Values from experiment

Al2O3 (hexagonal, at 9.1 GHz) by measurement -> static permittivity 10
K0.5Na0.5NbO3 (film, thin film on Pt/Ti/SiO2/Si, 298 K) by measurement -> static permittivity 207.3
NaNbO3 (orthorhombic, along b, 298 K) by measurement -> static permittivity 76
H2O (ice, approximate value, 273 K) by measurement -> static permittivity 90
AlN (P63mc, ceramic, wurtzite, sintered powder, 300 K) by measurement -> static permittivity 8.5
Al2O3 (film, evaporated) by measurement -> static permittivity 8
SnO2 by measurement -> static permittivity 12.6
PbTi0.07Zr0.93O3 (298 K) by measurement -> static permittivity 300
CsCl (Pm-3m, CsCl type) by measurement -> static permittivity 7.2
ZnO (hexagonal (6mm), along c) by measurement -> static permittivity 12.64
BN (amorphous, film, at 1 MHz, glassy, deposited from B2H6 and NH3 at 800 C, 298 K) by measurement -> static permittivity 3.7
LiIO3 (along c) by measurement -> static permittivity 6
Al2O3 (R-3c, ceramic, α (corundum), no impurity added, 298 K) by measurement -> static permittivity 9.35
PbTi0.52Zr0.48O3 (film, pulsed-laser deposited on bare or Pt-coated Si) by measurement -> static permittivity 850
Pb(Zr0.52Ti0.48)O3 (ceramic, poled, along poling axis, constant stress (free)) by measurement -> static permittivity 730
ZnAl1.9(Zn0.5Ti0.5)0.1O4 (Fd-3m, ceramic, spinel, microwave frequency, sintered at 1400 C in oxygen) by measurement -> static permittivity 9.1
BeO (ceramic, substrate ceramic) by measurement -> static permittivity 6.4
Pb0.75Ca2.25MgNb2O9 (ceramic, at microwave frequency) by measurement -> static permittivity 46
HfO2 (film) by measurement -> static permittivity 16
ZnO (along c) by measurement -> static permittivity 8.91
LiTaO3 (free (unclamped), 298 K) by measurement -> static permittivity 43.4
Sb2Se3 (approximate, 10-16.5 GHz, 298 K) by measurement -> static permittivity 110
SnO2 (cassiterite, natural mineral, dielectric-liquid separation method) by measurement -> static permittivity 13
GaAs (at 1 MHz) by measurement -> static permittivity 12.85